Experimental results

Ga2O3 (C2/m, film, β, 2p3/2, after 300 s Ar+ etching, O-deficient surface, for Ga) by measurement -> core-level binding energy 1118.1 eV